Ca2B6O11(H2O)5 was studied experimentally, and its ferroelectric Curie temperature equals 270 K.
Sr2KNb5O15 (tungsten bronze) was studied experimentally, and its ferroelectric Curie temperature equals 437 K.
TbMnO3 (distorted perovskite, improper, at spiral spin lock-in transition) was studied experimentally, and its ferroelectric Curie temperature equals 28 K.
Ba0.7Sr0.3TiO3 (ceramic, cubic-tetragonal transition, on heating) was studied experimentally, and its ferroelectric Curie temperature equals 306.62 K.
LiNbO3 (undoped, congruent composition) was studied experimentally, and its ferroelectric Curie temperature equals 1411 K.
Bi0.3Pb0.7Mn0.3Ti0.7O3 (tetragonal perovskite, approximate, tetragonal to cubic) was studied experimentally, and its ferroelectric Curie temperature equals 700 K.
SrK2Nb5O14F (tetragonal tungsten bronze) was studied experimentally, and its ferroelectric Curie temperature equals 95 K.
SnTe (polycrystal, stoichiometric, 50.0 at.% Te) was studied experimentally, and its ferroelectric Curie temperature equals 93 K.
As measured, Sn2P2S6 (second order transition, P21/c to Pc) is found to have a ferroelectric Curie temperature of 339 K.
Bi0.67Ba0.33Fe0.67Ti0.33O3 (ceramic, diffuse frequency-dependent maximum, 2 wt% Bi2O3 added) was studied experimentally, and its ferroelectric Curie temperature equals 680 K.
As measured, Pb(Ni0.3333Nb0.6667)O3 (pseudocubic perovskite, relaxor) is found to have a ferroelectric Curie temperature of 153 K.
As measured, CsH2AsO4 is found to have a ferroelectric Curie temperature of 148.3 K.
As measured, Rb2ZnCl4 (incommensurate to commensurate ferroelectric transition) is found to have a ferroelectric Curie temperature of 192 K.
SbSI (film, pulsed laser deposited and annealed, 4 um thick) was studied experimentally, and its ferroelectric Curie temperature equals 292.3 K.
BaTiO3 (perovskite, approximate) was studied experimentally, and its ferroelectric Curie temperature equals 400 K.
Ba2.14Li0.71Nb4.25Ta0.75O15 (tungsten bronze) was studied experimentally, and its ferroelectric Curie temperature equals 672 K.